compound	shear modulus (measured) [GPa]
Ti4AlN3 (P63/mmc)	127
Mg (P63/mmc, hcp, torsion modulus, maximum over directions, along 45 deg from c)	17.93